Experiments find that Pb has a vacancy formation energy of 11 kcal/mol.